Reported measurements

Experiments find that UN (ceramic, 95 to 98% dense, hot pressed, 1074.2 K) has a thermal conductivity of 0.206 W/(cm K).
Experiments find that TaGe0.5Si1.5 (298 K) has a thermal conductivity of 0.24 W/(cm K).
Experiment gives Pt (973 K) a thermal conductivity of 0.79 W/(cm K).
Experiments find that Te (rhombohedral, in the basal plane, 300 K) has a thermal conductivity of 0.0197 W/(cm K).
Experiment gives Ta (purity at least 99.9%, 100 K) a thermal conductivity of 0.592 W/(cm K).
Experiments find that Bi2(SnO3)3 (specimen density 7.64 g/cm3, 319.1 K) has a thermal conductivity of 0.0258 W/(cm K).
Experiments find that Ti (at least 99.9% pure, 14 K) has a thermal conductivity of 0.2 W/(cm K).
Experiment gives Al6Si2O13 (mullite, 315.2 K) a thermal conductivity of 0.0349 W/(cm K).
Experiment gives Al2O3 (ceramic, α, 99.5% pure, 98% dense, 2000 K) a thermal conductivity of 0.06 W/(cm K).
Experiment gives BaF2 (Fm-3m, fluorite, 373 K) a thermal conductivity of 0.11 W/(cm K).
Experiment gives Mn27Si47 (in the basal plane, 298 K) a thermal conductivity of 0.046 W/(cm K).
Experiment gives U (973 K) a thermal conductivity of 0.44 W/(cm K).